Measured properties

composition	diffusion prefactor D0 (lab-measured) [cm²/s]
CoO (Fm-3m, sodium chloride, representative literature value, for Cr)	0.008
Si (for Sb)	0.214
Au (for Co, 1030 to 1335 K)	0.25
Rb (bcc, for Rb)	0.23
Na (Im-3m, bcc, for Na)	0.72
Pb (for Au, 334 to 563 K)	0.0052
ZnS (for Au)	3.13e-06
Al (for Ag, 644 to 928 K)	0.12
Mg (for In, in the basal plane, 747 to 906 K)	1.88
Au (for Au, 983 to 1273 K)	0.13
HgTe (fast component, for Sn, 473 to 573 K)	0.0018
Al (for Mn, 773 to 923 K)	1275
Ni (for In, 777 to 1513 K)	1.1
Fe (Im-3m, α, bcc, interstitial impurity, for N)	0.003
Fe (Im-3m, α, for Co, 956 to 999 K)	7.19
Fe0.8Ni0.2 (polycrystal, for Fe, 1073 to 1573 K)	18
Cu (infinite dilution, for Zn)	0.34
Fe (γ, approximate value, for Ni)	0.44
Fe0.928Cr0.072 (polycrystal, for Cr, 1223 to 1473 K)	0.13
Al (chemical diffusion, 0.022 at% Be, for Be, 773 to 908 K)	126
U (γ, chemical diffusion, up to solubility limit, for Fe, 1063 to 1273 K)	1.3
Ti (Im-3m, bcc, commercial Ti, purity 99.7%, for Nb, 1269 to 1537 K)	0.005
Si (for Ga, 1416 to 1666 K)	0.374
Fe (Fm-3m, austenite, for C, 1000 to 1667 K)	0.175